Experimental results

formula & method & formation enthalpy [kJ/mol] \\
\hline
VCl3 (trigonal) & experiment & -581 \\
KH (298 K) & experiment & -57.74 \\
Sn(OH)2 (298 K) & experiment & -579 \\
Mg(NO3)2 (cubic, 298 K) & experiment & -790.65 \\
KI (Fm-3m, B1, 298 K) & experiment & -327.5 \\
K2WO4 (monoclinic) & experiment & -1580 \\
Ag2S (β, 298.15 K) & experiment & -29.41 \\
CsF (cubic, 298 K) & experiment & -553.5 \\